Experimental results

Q: What heat capacity has been measured for Au?
A: 26 J/(mol K).